| formula | heat capacity [cal/(mol K)], experimental |
|---|---|
| Np (orthorhombic) | 7.02 |